Experimental results

HgBa2CaCu2O6.21 (Hg1212, onset) by measurement -> superconducting temperature 127 K
Tl2Ba2Ca3Cu4O12 (nominal ideal oxygen content) by measurement -> superconducting temperature 115 K
YBa2Cu3O7 (ceramic, unirradiated) by measurement -> superconducting temperature 92.7 K
YBa2Cu3O7 (film, c-axis CVD film on SrTiO3, offset of transition) by measurement -> superconducting temperature 89.4 K
YBa2Cu3O6.67 by measurement -> superconducting temperature 60 K
FeSe (film, 60 nm pulsed laser deposited film, uncoated) by measurement -> superconducting temperature 10.7 K
Th (fcc) by measurement -> superconducting temperature 1.4 K
Bi2Sr2CaCu2O8 (Bi-2212, highest reported, oxygen-deficient by unspecified amount) by measurement -> superconducting temperature 85 K
La0.72Al0.28 (amorphous, splat-cooled glass) by measurement -> superconducting temperature 3.101 K
K3C60 (fcc) by measurement -> superconducting temperature 19.7 K
Zn by measurement -> superconducting temperature 0.835 K
Nb3Al (Pm-3n, β-W type) by measurement -> superconducting temperature 17.2 K
(Y0.7Th0.3)3.944(C2)3.056 (I-43d, Pu2C3 type, synthesised at high pressure and temperature) by measurement -> superconducting temperature 17 K
Tl2CaBa2Cu2O8 (tetragonal) by measurement -> superconducting temperature 110 K
CaF(Fe0.9Co0.1)As (1111) by measurement -> superconducting temperature 22 K
Ti0.85Cr0.15 (β, as-quenched) by measurement -> superconducting temperature 4.5 K